Measured properties

In the laboratory, LiBaCoF6 (LiBaCrF6 type) shows a monoclinic angle β of 91 °.
According to lab measurements, KAlSi3O8 (high sanidine) has a monoclinic angle β of 116 °.
In the laboratory, ZrO2 (baddeleyite) shows a monoclinic angle β of 99 °.
According to lab measurements, Cd3(PO4)2 has a monoclinic angle β of 114 °.
In the laboratory, Yb5ErCl13 shows a monoclinic angle β of 98 °.
According to lab measurements, Na2H2P2O6(H2O)6 has a monoclinic angle β of 115 °.
In the laboratory, MnHAsO4(H2O) (krautite) shows a monoclinic angle β of 96 °.
According to lab measurements, KCeSiS4 (monoclinic) has a monoclinic angle β of 108 °.
In the laboratory, Na16Mn25Al8(PO4)30 (manitobaite, monoclinic) shows a monoclinic angle β of 102 °.
According to lab measurements, NaBSi2O6(H2O) (searlesite) has a monoclinic angle β of 94 °.
In the laboratory, K2In2As3 (monoclinic, 298 K) shows a monoclinic angle β of 90 °.
In the laboratory, Ba2CdMnAl2F14 (BaMnGaF7 type) shows a monoclinic angle β of 92 °.
According to lab measurements, SrSc2(SeO3)4 has a monoclinic angle β of 92 °.
In the laboratory, Na1.5FePO4F (monoclinic) shows a monoclinic angle β of 91 °.
According to lab measurements, Ca2SiO4 (β, P2_1/n setting, no stabilizer) has a monoclinic angle β of 95 °.
According to lab measurements, Eu2GeSe4 (powder, β, monoclinic, 673 K) has a monoclinic angle β of 108 °.
According to lab measurements, CaFeAlSiO6 (esseneite, 298 K) has a monoclinic angle β of 106 °.
According to lab measurements, NbSe2Cl2 (monoclinic) has a monoclinic angle β of 109 °.
According to lab measurements, Mn3.48Zn2.99Mg0.53(CO3)2(OH)10 (loseyite, A2/a setting) has a monoclinic angle β of 95 °.
In the laboratory, PrNH4P4O12 (monoclinic, PrNH4P4O12 type) shows a monoclinic angle β of 110 °.
According to lab measurements, LiNb3O8 (P21/a setting) has a monoclinic angle β of 107 °.
In the laboratory, Na2CO3 (powder, β, 758 K) shows a monoclinic angle β of 91 °.
According to lab measurements, Al2O3 (θ) has a monoclinic angle β of 104 °.
According to lab measurements, Al2Si2O5(OH)4 (dickite) has a monoclinic angle β of 104 °.